## C (P63/mmc, graphite, along c, 100 K)
Experimental results
linear thermal expansion coefficient: 15.4 10⁻⁶/K

## GaN (film, epitaxial on sapphire, along c, 298 K)
Experimental results
linear thermal expansion coefficient: 2.9 10⁻⁶/K

## Sr2Fe1.5Mo0.5O6 (perovskite, oxygen-deficient, in air, 473 to 983 K)
Experimental results
linear thermal expansion coefficient: 14.1 10⁻⁶/K

## NH4H2PO4 (along a)
Experimental results
linear thermal expansion coefficient: 27.2 10⁻⁶/K

## Ni0.645Pd0.355 (well-annealed alloy, 50 wt% Ni, 400 K)
Experimental results
linear thermal expansion coefficient: 14.6 10⁻⁶/K

## (ZrO2)0.97(Y2O3)0.03 (ceramic, tetragonal, pressureless sintered)
Experimental results
linear thermal expansion coefficient: 10 10⁻⁶/K

## Ni3N (hexagonal)
Experimental results
linear thermal expansion coefficient: 13 10⁻⁶/K

## Al2O3 (ceramic, 298 to 573 K)
Experimental results
linear thermal expansion coefficient: 6.8 10⁻⁶/K

## BeAl2O4 (olivine, along b)
Experimental results
linear thermal expansion coefficient: 6.8 10⁻⁶/K

## In (face-centered tetragonal, 293 K)
Experimental results
linear thermal expansion coefficient: 32.1 10⁻⁶/K

## Fe2B (tetragonal, 473 to 873 K)
Experimental results
linear thermal expansion coefficient: 7.85 10⁻⁶/K

## CaO (298 to 873 K)
Experimental results
linear thermal expansion coefficient: 11.6 10⁻⁶/K

## LiCaAlF6 (P-31c, lightly Cr-doped, along a)
Experimental results
linear thermal expansion coefficient: 22 10⁻⁶/K

## RbTiOPO4 (orthorhombic, along b)
Experimental results
linear thermal expansion coefficient: 13.7 10⁻⁶/K

## TiC (ceramic, mean up to this temperature)
Experimental results
linear thermal expansion coefficient: 7.7 10⁻⁶/K

## TiC (285 to 543 K)
Experimental results
linear thermal expansion coefficient: 7.42 10⁻⁶/K

## Os
Experimental results
linear thermal expansion coefficient: 4.57 10⁻⁶/K

## CdS (P63mc, wurtzite, 150 K)
Experimental results
linear thermal expansion coefficient: 0.5 10⁻⁶/K

## InAs (298 K)
Experimental results
linear thermal expansion coefficient: 5.3 10⁻⁶/K

## Mg2SiO4 (ceramic, forsterite, 293 K)
Experimental results
linear thermal expansion coefficient: 9 10⁻⁶/K

## Si3N4 (ceramic, hot pressed, MgO additive)
Experimental results
linear thermal expansion coefficient: 3 10⁻⁶/K

## Dy (hcp)
Experimental results
linear thermal expansion coefficient: 8.6 10⁻⁶/K

## Mn2SiO4 (tephroite, along a, 300 K)
Experimental results
linear thermal expansion coefficient: 5.8 10⁻⁶/K

## TiC (298 K)
Experimental results
linear thermal expansion coefficient: 6.3 10⁻⁶/K